Values from experiment

According to lab measurements, Li2S (S 2p, reaction layer on Li6PS5Cl, for S) has a core-level binding energy of 160 eV.
According to lab measurements, SrO (Sr 3d, for Sr) has a core-level binding energy of 136.6 eV.
In the laboratory, NiO (Ni 2p3/2, referenced to Au 4f 84.0 eV, for Ni) shows a core-level binding energy of 854.5 eV.
According to lab measurements, S (2p3/2, relative to valence band top, for S) has a core-level binding energy of 162.5 eV.
According to lab measurements, Ti (3s, relative to Fermi level, for Ti) has a core-level binding energy of 58.7 eV.
According to lab measurements, KCl (2s, for Cl) has a core-level binding energy of 269 eV.
According to lab measurements, Zn0.35Ni0.65O (Fm-3m, film, NaCl structure, O 1s, PLD film on ZnO crystal, C 1s at 284.8 eV, for O) has a core-level binding energy of 529.7 eV.
According to lab measurements, Tb2O3 (4p1/2, for Tb) has a core-level binding energy of 311 eV.
In the laboratory, Os (M5, for Os) shows a core-level binding energy of 1960 eV.
According to lab measurements, TiO2 (film, Ti 2p1/2, oxide formed on nc-TiC/a-C(Al) coating annealed in air, for Ti) has a core-level binding energy of 464.3 eV.
According to lab measurements, W (4p1/2, for W) has a core-level binding energy of 492 eV.
In the laboratory, NiO (film, 2p3/2, Ni(II) main peak, for Ni) shows a core-level binding energy of 854 eV.
According to lab measurements, Li2Si2O5 (Li 1s, crystalline, C 1s at 284.8 eV, for Li) has a core-level binding energy of 55.3 eV.
According to lab measurements, TeO2 (4d, for Te) has a core-level binding energy of 43.4 eV.
According to lab measurements, Tm (3d3/2, for Tm) has a core-level binding energy of 1515 eV.
According to lab measurements, TaC0.85 (disordered, 4f7/2, for Ta) has a core-level binding energy of 23.35 eV.
According to lab measurements, Au (5p3/2 (O3), for Au) has a core-level binding energy of 56.9 eV.
According to lab measurements, W (5s, for W) has a core-level binding energy of 77 eV.
In the laboratory, NiO (film, Ni 2p, fitted component, electroplated Ni on carbon fibre, for Ni) shows a core-level binding energy of 854.6 eV.
In the laboratory, In2Te3 (In photoelectron line, for In) shows a core-level binding energy of 444.8 eV.
In the laboratory, ZrH1.9 (3d5/2, for Zr) shows a core-level binding energy of 179.6 eV.
In the laboratory, Pt (5p1/2, for Pt) shows a core-level binding energy of 66 eV.
In the laboratory, ZnS (powder, 2p, lower-energy peak of doublet, for S) shows a core-level binding energy of 161.82 eV.
In the laboratory, Si ((001) face, 4e+19 carriers per cm³, 2p3/2, p+ type, water-saturated 2x1 surface, includes surface band bending, for Si) shows a core-level binding energy of 99.02 eV.
According to lab measurements, TiB2 (2p3/2, C 1s at 284.6 eV, for Ti) has a core-level binding energy of 454.45 eV.
According to lab measurements, Cr (3s, for Cr) has a core-level binding energy of 74 eV.
According to lab measurements, Pt (N6 (4f5/2), for Pt) has a core-level binding energy of 74 eV.
According to lab measurements, Mg3(VO4)2 (powder, V 2p3/2, for V) has a core-level binding energy of 517.3 eV.
In the laboratory, Ca5(PO4)3OH (powder, hydroxyapatite, 2p3/2, Gd3+ and Pr3+ doped, for P) shows a core-level binding energy of 133 eV.
In the laboratory, ZnO (P63mc, film, wurtzite, Zn 2p3/2, for Zn) shows a core-level binding energy of 1021.4 eV.
In the laboratory, Se (3d5/2, for Se) shows a core-level binding energy of 55.5 eV.
In the laboratory, Ta3N5 (film, 4f5/2, porous nanocrystalline film, residual oxygen, for Ta) shows a core-level binding energy of 26.5 eV.